Values from experiment

Experiments find that TiCu (δ, L2a) has a unit cell of a = 4.45 Å, c = 2.87 Å.
Experiment gives BaTa4O10(OH)2(H2O)2 (R-3m, powder, parabariomicrolite) a unit cell of a = 7.429 Å, c = 18.505 Å.
Experiments find that FeTiO3 (R-3, ilmenite) has a unit cell of a = 5.082 Å, c = 14.027 Å.
Experiments find that FeSiO3 (orthoferrosilite, enstatite type, orthorhombic) has a unit cell of a = 9.08 Å, b = 18.431 Å, c = 5.238 Å.
Experiments find that Gd2O3 (B-type monoclinic) has a unit cell of a = 14.06 Å, b = 3.572 Å, c = 8.75 Å.
Experiment gives Sm3TaO7 (pyrochlore, may have defect fluorite structure; pyrochlore-cell setting) a unit cell of a = 10.72 Å.
Experiments find that Ni3Ta (polycrystal, orthorhombic, phase within multiphase Ni-Al-Ta alloy, dissolves about 2-3 at.% Al) has a unit cell of c = 4.569 Å.
Experiments find that U (Im-3m, γ, bcc, 1100 K) has a unit cell of a = 3.535 Å.
Experiment gives AlCu2Mn (cF16) a unit cell of a = 5.98 Å.
Experiments find that InAs (300 K) has a unit cell of a = 6.057 Å.
Experiment gives (NH4)2VF5(H2O) (Fm-3m, K2PtCl6 type (J1_1)) a unit cell of a = 8.44 Å.
Experiment gives K3Tm(SO4)3 (structure type 3, monoclinic, unique axis c, Bb setting) a unit cell of a = 10.389 Å, b = 9.207 Å, c = 14.72 Å.
Experiments find that Si3N4 (P31c, α) has a unit cell of a = 7.76 Å, c = 5.62 Å.
Experiments find that CaTh(PO4)2 (brabantite, natural mineral, unheated) has a unit cell of a = 6.726 Å, b = 6.933 Å, c = 6.442 Å.
Experiment gives Cu2S (high chalcocite, hexagonal, high-temperature form, above 103 C) a unit cell of c = 6.69 Å.
Experiment gives K2Pb(SO4)2 (R-3m, palmierite) a unit cell of c = 20.71 Å.